Reported measurements

composition, source, microindentation hardness [kgf/mm²]
"Al0.9892Cu0.0108 (polycrystal, solid-solution grain in air-cooled alloy, composition from hardness calibration curve, 298 K)", measured, 62
ThC2 (50-200 g load), measured, 600
Sn (metallurgical (not electrodeposited)), measured, 3.5
ZrN (fcc), measured, 1520
"BeO (average over anisotropy, 300 K)", measured, 1400
"Mo3Si (Pm-3n, cubic)", measured, 1310
"U (polycrystal, heat treated, before irradiation)", measured, 368
"ZnB22 (β-rhombohedral boron type, 30 g load)", measured, 3510
Mn3B4, measured, 2000
"Al0.9901Si0.0099 (polycrystal, solid-solution grain in air-cooled alloy, composition from hardness calibration curve, 298 K)", measured, 37.8
AgCl (cerargyrite), measured, 14
ZnGeP2 (chalcopyrite), measured, 980
W2B5 (hexagonal), measured, 2663
Pd3B, measured, 470
"Cr3C2 (Pnma, D5_10, 50 g load)", measured, 2280
ZrB2, measured, 2252
"Cu (film, deposited at 120 C, 298 K)", measured, 240
"BeO (P63mc, (0001) face, wurtzite)", measured, 1300
"TaSi2 (P6222, hexagonal)", measured, 1560
"MnTe (P63/mmc, polycrystal, NiAs type)", measured, 100
"Mn (film, electrodeposited, 0.17% S in deposit)", measured, 430
Zr5Al3, measured, 580
"Zr0.67Y0.58Pr0.08O2.33 (Fm-3m, cubic fluorite)", measured, 1499
TaC, measured, 2500
ZrSi2, measured, 1060
CeB6 (load 30 g), measured, 3140
Ga2S3, measured, 500
"Mg2Si (Fm-3m, fluorite, as cast, 36.9 wt% Si, 293 K)", measured, 457
"NiAs2 (rammelsbergite, natural mineral, mean value)", measured, 712
"V5Si3 (P63/mcm, hexagonal, stabilized by carbon, boron or nitrogen)", measured, 1430
YB6 (cubic), measured, 3260
"NbC (NaCl type, 50-200 g load)", measured, 2400